Measured properties

When CaSO4 (orthorhombic, 298 K) is measured, the density is 2.962 g/cm³.
When Ag2S (acanthite, monoclinic) is measured, the density is 7.317 g/cm³.
When ThO2 (Fm-3m, fluorite, theoretical (fully dense)) is measured, the density is 10 g/cm³.
Researchers measured K2NaAlF6 (Pa-3, elpasolite, calculated from X-ray cell) and found that its density is 3.015 g/cm³.
When AgAlS2 (I-42d, chalcopyrite) is measured, the density is 3.94 g/cm³.
When Cs2LiYCl6 (Ce-doped scintillator) is measured, the density is 3.31 g/cm³.
When Ca2SiO4 (P21/c, β (larnite)) is measured, the density is 3.38 g/cm³.
Researchers measured FeF3(H2O)3 and found that its density is 2.298 g/cm³.
Researchers measured Mn2O3 (tetragonal) and found that its density is 4.5 g/cm³.
Researchers measured Zn(S3N2O2)2(AsF6)2(SO2)2 (P21/c, X-ray density) and found that its density is 2.461 g/cm³.
Researchers measured PbGeO3 and found that its density is 6.54 g/cm³.
Researchers measured Yb2Co17 (P63/mmc, Th2Ni17 type, X-ray density) and found that its density is 9.248 g/cm³.
When Pd (Fm-3m, fcc, 298 K) is measured, the density is 12.01 g/cm³.
Researchers measured CsPbBr3 (Pnma, orthorhombic) and found that its density is 4.86 g/cm³.
Researchers measured SiO2 (α-quartz, 293 K) and found that its density is 2.6487 g/cm³.
Researchers measured KCr(SO4)2(H2O)12 (alum) and found that its density is 1.85 g/cm³.
Researchers measured Th0.9Ge2 (Cmmm, orthorhombic) and found that its density is 8.44 g/cm³.
Researchers measured Fe3O4 and found that its density is 5.24 g/cm³.
When LaFe4P12 (Im-3, X-ray density) is measured, the density is 5.08 g/cm³.
When MoO3 (molybdite, orthorhombic, 294 K) is measured, the density is 4.692 g/cm³.
Researchers measured HgTe (F-43m, coloradoite, natural mineral) and found that its density is 8.07 g/cm³.
When La (fcc) is measured, the density is 6.18 g/cm³.
When U (Im-3m, γ, bcc, 1373 K) is measured, the density is 17.565 g/cm³.
When BaBr2 (Pnma, C23) is measured, the density is 4.781 g/cm³.